As measured, KNO3 (polycrystal, 455.2 K) is found to have a thermal conductivity of 0.0086 W/(cm K). Pt (purity at least 99.9%, 80 K) was studied experimentally, and its thermal conductivity equals 0.84 W/(cm K). As measured, Si (high purity, 100 K) is found to have a thermal conductivity of 9.5 W/(cm K). As measured, Cu2SnTe3 (with excess Sn, 300 K) is found to have a thermal conductivity of 0.144 W/(cm K).